Q: What unit cell has been measured for ZrO2 (tetragonal, fluorite-type pseudocubic cell)?
A: a = 5.05 Å, c = 5.18 Å.

Task: give the experimental result for Cu0.5In2.5S4 (Fd-3m, spinel).
Answer: unit cell a = 10.698 Å